Laboratory data

Sn (β, enthalpy of atomization at 300 K, 300 K) was studied experimentally, and its cohesive energy equals 72 kcal/mol. K (heat of sublimation at 0 K, 0 K) was studied experimentally, and its cohesive energy equals 22 kcal/mol.